Values from experiment

composition, source, diffusion prefactor D0 [cm²/s]
"Fe (Im-3m, bcc, paired with paramagnetic Q 261.5 kJ/mol, for Fe)", measured, 11